Q: What Debye temperature has been measured for Te (Debye fit near T/theta = 0.3, calorimetric)?
A: 130 K.

Q: What Debye temperature has been measured for AuIn2 (Fm-3m, CaF2 type, extrapolated to 0 K, calorimetric)?
A: 187 K.

Q: What Debye temperature has been measured for Sc (α, value at 0 K, calorimetric)?
A: 345.3 K.

Q: What Debye temperature has been measured for Pt (Fm-3m, fcc)?
A: 220 K.

Q: What Debye temperature has been measured for Zn (fit where Cv is about half the Dulong-Petit value, calorimetric)?
A: 234 K.

Task: give the experimental result for Gd (from heat capacity near T = half theta, calorimetric).
Answer: Debye temperature 160 K

Q: What Debye temperature has been measured for MgO (from elastic constants, elastic)?
A: 969 K.

Q: What Debye temperature has been measured for KCl (Fm-3m, NaCl structure, from Debye-Waller factors, diffraction, 298 K)?
A: 206 K.

Q: What Debye temperature has been measured for NaCl (Fm-3m, rock salt, Hill average from single-crystal constants, elastic, 300 K)?
A: 306.3 K.

Task: give the experimental result for V.
Answer: Debye temperature 382 K

Task: give the experimental result for H2 (solid, para-hydrogen).
Answer: Debye temperature 116 K

Q: What Debye temperature has been measured for V (calorimetric)?
A: 398 K.